Laboratory data

composition	standard entropy (measured) [J/(mol K)]
Re2O7 (Pmma, 298 K)	207.3
Fe0.947O (wustite, 298.15 K)	57.5
NaH2PO4 (298 K)	127
W (298.15 K)	32.7
Cs2U4O12 (α, 298.15 K)	526.4
HfO2 (298 K)	59.3
AgP3 (298 K)	110
Mo	28.9
Cu2OCl2 (298 K)	154.3
Au2O3	130
TeI4 (298.15 K)	226
CaSO4(H2O)0.5 (298 K)	134.8
As4S4 (298 K)	254
Pb (Fm-3m, fcc, 298 K)	64.8
Al2SiO5 (kyanite, 298.15 K)	84.47
CuCl (298 K)	87